Reported measurements

| compound | saturation magnetisation [T], lab-measured |
|---|---|
| NdFe11TiN1.5 (I4/mmm, ThMn12 type, 298 K) | 1.48 |
| Ni (Fm-3m, fcc, 0 K) | 0.628 |